Measured properties

Task: give the experimental result for Fe (α, along [100], 293 K).
Answer: Young's modulus 132 GPa

Task: give the experimental result for WSi2 (I4/mmm, C11b).
Answer: Young's modulus 468 GPa

Q: What Young's modulus has been measured for Ag?
A: 78 GPa.

Q: What Young's modulus has been measured for Pt0.899Ir0.101 (1473 K)?
A: 150.8 GPa.

Task: give the experimental result for BN (hexagonal (h-BN), along c).
Answer: Young's modulus 30 GPa

Task: give the experimental result for Nb.
Answer: Young's modulus 110 GPa

Task: give the experimental result for Zr0.88Y0.24O2.12 (Fm-3m, cubic, typically 12% yttria).
Answer: Young's modulus 232 GPa

Task: give the experimental result for Co (298 K).
Answer: Young's modulus 205.94 GPa

Q: What Young's modulus has been measured for Ag (fcc)?
A: 80.6 GPa.

Task: give the experimental result for TaSi2 (ceramic, 1783 K).
Answer: Young's modulus 96.5 GPa

Task: give the experimental result for Si3N4.
Answer: Young's modulus 285 GPa

Q: What Young's modulus has been measured for WC (1503 K)?
A: 600 GPa.